Researchers measured Mn1.4Co0.6VAl (Fm-3m, polycrystal, L2_1 Heusler, as-cast, partial atomic disorder, 298 K) and found that its unit cell is a = 5.85 Å.

When La0.4Sr1.6NiO4 (I4/mmm, powder, K2NiF4 type) is measured, the unit cell is a = 3.82 Å, c = 12.33 Å.

Researchers measured HgRhF6 (R-3, LiSbF6 type) and found that its unit cell is a = 5.13 Å.

When Ni12P5 (I4/m, Ni12P5 type, LT, annealed at 850 °C, in Ni-P-Sn multiphase sample) is measured, the unit cell is c = 5.07 Å.

Researchers measured La2O2S (hexagonal) and found that its unit cell is c = 6.89 Å.

Researchers measured (VO)Si(PO4)2 (P4/ncc) and found that its unit cell is a = 8.75 Å, c = 8.17 Å.

When KMgFeSi4O10(OH)2 (celadonite-1M, 298 K) is measured, the unit cell is a = 5.21 Å, b = 9.02 Å, c = 10.27 Å.

When TiC0.18N0.82 (cubic, natural solid solution, 1 part TiC to 4.7 parts TiN, from blast-furnace lining) is measured, the unit cell is a = 4.24 Å.

When Rb0.3Ga0.1W0.9O3 (P6mm, hexagonal tungsten bronze) is measured, the unit cell is a = 7.26 Å, c = 3.76 Å.

When Cu2CdSnTe4 (tetragonal) is measured, the unit cell is a = 6.2 Å.

Researchers measured Al15Gd2Ni3 (orthorhombic) and found that its unit cell is a = 4.07 Å, b = 16.01 Å, c = 27.24 Å.

When (NH4)2Ta(O2)Cl5 (Fm-3m, K2PtCl6 type) is measured, the unit cell is a = 9.92 Å.

When NdNiO3 (orthorhombic, bulk) is measured, the unit cell is a = 5.39 Å, b = 5.38 Å, c = 7.61 Å.

When NaBaTiNbO6 (perovskite, cubic or pseudocubic cell) is measured, the unit cell is a = 3.97 Å.

When CaSnO3 (perovskite, distorted perovskite, multiple cell) is measured, the unit cell is a = 7.86 Å, b = 7.86 Å, c = 7.86 Å.

Researchers measured Y6CrGe2S14 (hexagonal) and found that its unit cell is a = 9.68 Å, c = 5.86 Å.

Researchers measured MnAl (τ, disordered fcc, near-stoichiometric composition, disordered) and found that its unit cell is a = 3.8 Å.

Researchers measured Y2O2S and found that its unit cell is a = 3.79 Å, c = 6.6 Å.

When ZnV2O4 (Fd-3m, spinel) is measured, the unit cell is a = 8.39 Å.

Researchers measured BaNa2Al4Si4O16 (banalsite, 298 K) and found that its unit cell is a = 8.5 Å, b = 9.97 Å, c = 16.72 Å.

When Ba7Hg31 (Ba7Cd31 type) is measured, the unit cell is a = 10.78 Å, c = 10.19 Å.

When Nd2Fe14Co3 (R-3m, Th2Zn17 type) is measured, the unit cell is a = 8.56 Å, c = 12.51 Å.

Researchers measured IrF3 (R-3c, VF3 type) and found that its unit cell is a = 4.93 Å, c = 13.83 Å.

When CdGeAs2 (I-42d, chalcopyrite, 298 K) is measured, the unit cell is a = 5.94 Å, c = 11.22 Å.

When Ca2Al(OH)6I(H2O)1.3 is measured, the unit cell is a = 5.75 Å, c = 8.8 Å.

Researchers measured Ag0.25Te0.75 (Pm-3m, simple cubic, metastable phase) and found that its unit cell is a = 3.06 Å.

Researchers measured Na4P4O12(H2O)1 and found that its unit cell is a = 13.65 Å, b = 13.47 Å, c = 6.29 Å.

When Y3Sc2Ga3O12 (Ia-3d, garnet, lightly Cr,Nd-doped) is measured, the unit cell is a = 12.42 Å.

Researchers measured BN (hexagonal h-BN) and found that its unit cell is a = 2.5 Å, c = 6.66 Å.

When Mn0.1Hg0.9Te (F-43m, zincblende) is measured, the unit cell is a = 6.45 Å.

When Fe0.3Cu0.7 (fcc, metastable solid solution, mechanically alloyed) is measured, the unit cell is a = 3.62 Å.

When FeOHSO4 (powder, chemical unit cell, 4.2 K) is measured, the unit cell is b = 6.33 Å, c = 7.1 Å.